Measured properties

| compound | optical gap [eV], measured |
|---|---|
| ZnO (film, wurtzite, Ga-doped (GZO), sputtered at room temperature on glass) | 3.61 |